Researchers measured RbCl and found that its cohesive energy is 152 kcal/mol.
When InP (F-43m, zincblende) is measured, the cohesive energy is 159 kcal/mol.
When Zr (heat of sublimation at 25 C, 298 K) is measured, the cohesive energy is 146 kcal/mol.
Researchers measured C (Fd-3m, diamond, heat of sublimation) and found that its cohesive energy is 171 kcal/mol.
Researchers measured La (enthalpy of formation of gaseous atoms at 298 K, 298 K) and found that its cohesive energy is 103 kcal/mol.
Researchers measured Tb (heat of vaporization at 298 K, 298 K) and found that its cohesive energy is 93 kcal/mol.
When Mo (sublimation enthalpy to monatomic gas at 298 K, 298 K) is measured, the cohesive energy is 158 kcal/mol.
When Zr (heat of sublimation) is measured, the cohesive energy is 146 kcal/mol.
Researchers measured GaP (four-coordinate structure) and found that its cohesive energy is 163 kcal/mol.
Researchers measured Ti (enthalpy of formation of gaseous atoms, 298 K) and found that its cohesive energy is 113 kcal/mol.
When Ho (heat of sublimation) is measured, the cohesive energy is 70 kcal/mol.
Researchers measured Nb (enthalpy of atomization at 298.15 K, 298 K) and found that its cohesive energy is 173 kcal/mol.